Experimental results

| compound | bond length [Å], lab-measured |
|---|---|
| PuNi2 (Fd-3m, Cu2Mg type, Ni-rich, for Ni-Ni) | 2.516 |